Laboratory data

K(UO2)(AsO4)(H2O)3 (abernathyite, calculated from X-ray cell) by measurement -> density 3.572 g/cm³
Fe2SiO4 (Pnma, fayalite, specific gravity) by measurement -> density 4.4 g/cm³
Be (bulk form) by measurement -> density 1.83 g/cm³
Au0.500Ag0.500 by measurement -> density 14.87 g/cm³
MoS2 (R3m, 3R) by measurement -> density 5.0098 g/cm³
Al6Si2O13 (mullite, theoretical density) by measurement -> density 3.17 g/cm³
Th (α fcc) by measurement -> density 11.72 g/cm³
Cu50Zr50 (amorphous) by measurement -> density 7.33 g/cm³
SiC (platelets) by measurement -> density 3.21 g/cm³
CaWO4 (scheelite, specific gravity of mineral) by measurement -> density 6.1 g/cm³
KAlSi3O8 (sanidine, monoclinic, 298 K) by measurement -> density 2.554 g/cm³
CaC2 (given as relative density) by measurement -> density 2.222 g/cm³
Bi (rhombohedral, solid at melting point, 544 K) by measurement -> density 9.74 g/cm³
Cu (native copper mineral) by measurement -> density 8.95 g/cm³
UO3 (ε, triclinic) by measurement -> density 8.73 g/cm³
Cs2Ca(B4O5(OH)4)2(H2O)8 (P212121, calculated from X-ray cell) by measurement -> density 2.224 g/cm³
PbCu(AsO4)(OH) (Pnma, duftite-α, calculated from cell) by measurement -> density 6.57 g/cm³
WC (P-6m2, WC-type (Bh)) by measurement -> density 15.77 g/cm³
TiO0.86 (cubic, macroscopic density, quenched from 1000 C, vacancy-containing, 298 K) by measurement -> density 4.998 g/cm³
FeS by measurement -> density 4.77 g/cm³
Yb (high-temperature form above 789 C) by measurement -> density 6.54 g/cm³
Na0.2Ca0.8Al1.8Si2.2O8 (bytownite) by measurement -> density 2.74 g/cm³
Sm (rhombohedral) by measurement -> density 7.537 g/cm³
Ca2BaSi3O9 (P-1, walstromite, synthetic) by measurement -> density 3.73 g/cm³
TaS by measurement -> density 9.2 g/cm³
Ni (99.98% Ni commercial grade) by measurement -> density 8.91 g/cm³
Na (Im-3m, bcc (A2)) by measurement -> density 0.954 g/cm³
UN (Fm-3m, NaCl type) by measurement -> density 14.32 g/cm³
AlTh (C2221) by measurement -> density 8.1 g/cm³
Na3ZnB5O10 (P21/c, calculated from X-ray cell) by measurement -> density 2.668 g/cm³
KFCa4Si8O20(H2O)8 (apophyllite) by measurement -> density 2.35 g/cm³
Ca3Al2Si3O12 (Ia-3d, grossularite garnet, natural gem, 298 K) by measurement -> density 3.61 g/cm³